Values from experiment

CoSi2 was studied experimentally, and its linear thermal expansion coefficient equals 10 10⁻⁶/K. Al6Si2O13 (mullite, 71.2% Al2O3, 28.6% SiO2, along c, 573 to 1173 K) was studied experimentally, and its linear thermal expansion coefficient equals 5.8 10⁻⁶/K. Pd3Yb (700 K) was studied experimentally, and its linear thermal expansion coefficient equals 13.5 10⁻⁶/K. CsBr (173 K) was studied experimentally, and its linear thermal expansion coefficient equals 43.1 10⁻⁶/K. InN (hexagonal, along a) was studied experimentally, and its linear thermal expansion coefficient equals 3.8 10⁻⁶/K. As measured, Al2O3 (sapphire) is found to have a linear thermal expansion coefficient of 6.7 10⁻⁶/K. Pb (heavily rounded value) was studied experimentally, and its linear thermal expansion coefficient equals 30 10⁻⁶/K. As measured, CeS (293 to 1297 K) is found to have a linear thermal expansion coefficient of 9.8 10⁻⁶/K. Cd (hexagonal, along c, 298 K) was studied experimentally, and its linear thermal expansion coefficient equals 54.2 10⁻⁶/K. As measured, Sn (in the basal plane, 298 K) is found to have a linear thermal expansion coefficient of 16.77 10⁻⁶/K. HfC was studied experimentally, and its linear thermal expansion coefficient equals 7 10⁻⁶/K. Fe (Im-3m, α, bcc, 273 to 573 K) was studied experimentally, and its linear thermal expansion coefficient equals 13.1 10⁻⁶/K. Pb was studied experimentally, and its linear thermal expansion coefficient equals 27.08 10⁻⁶/K. As measured, W (273 to 373 K) is found to have a linear thermal expansion coefficient of 4.44 10⁻⁶/K. Ba (273 to 373 K) was studied experimentally, and its linear thermal expansion coefficient equals 18.1 10⁻⁶/K. SiO2 (quartz, in the basal plane, 298 to 773 K) was studied experimentally, and its linear thermal expansion coefficient equals 22.2 10⁻⁶/K.